Experimental results

## TlCl (polaron mass, at 5 K or lower, 5 K)
Experimental results
electron mass: 0.551 m_e

## InSb (direct gap minimum)
Experimental results
electron mass: 0.0136 m_e

## InAs (Gamma valley, recommended value)
Experimental results
electron mass: 0.0227 m_e

## Cd3As2 (amorphous, film, 2.3e+18 carriers per cm³, cyclotron mass, low temperature)
Experimental results
electron mass: 0.045 m_e

## SnO2 (along c)
Experimental results
electron mass: 0.234 m_e

## InP (F-43m, zincblende, density-of-states, 300 K)
Experimental results
electron mass: 0.077 m_e

## AgCl (polaron mass, low temperature)
Experimental results
electron mass: 0.431 m_e

## HgSe (cubic)
Experimental results
electron mass: 0.05 m_e

## Si (with uniaxial stress, transverse, 1.26 K)
Experimental results
electron mass: 0.1905 m_e

## CdSe (apparent polaron cyclotron mass, H parallel c, photon energy 73.4 meV, above LO phonon, in the basal plane, 150 to 300 K)
Experimental results
electron mass: 0.118 m_e

## InSb (lightly doped, 300 K)
Experimental results
electron mass: 0.01 m_e

## GaAs
Experimental results
electron mass: 0.0655 m_e

## CdTe (bare mass, polaron effect removed)
Experimental results
electron mass: 0.092 m_e

## GaAs (bare band-edge mass, polaron effect removed, near room temperature, 298 K)
Experimental results
electron mass: 0.0636 m_e

## HgTe0.1Se0.9 (F-43m, polycrystal, 8.4e+17 carriers per cm³, zincblende, 373 K)
Experimental results
electron mass: 0.033 m_e

## PbS (Fm-3m, rock-salt, L-point conduction band minimum, relative to <111>, transverse)
Experimental results
electron mass: 0.08 m_e